Cr3Er8S15 (monoclinic, Bb setting) by measurement -> unit cell a = 12.46 Å, b = 47.26 Å, c = 3.76 Å
K2GeSe4 (monoclinic) by measurement -> unit cell a = 11.989 Å, b = 8.275 Å, c = 8.915 Å